Experimental results

formula	melting point (experimental) [°C]
Cl2 (solid, melting or triple point, at own vapour pressure)	-101